[measured] WSi2 (tetragonal): unit cell = c = 7.868 Å
[measured] AuMgSn (filled zinc blende type): unit cell = a = 6.41 Å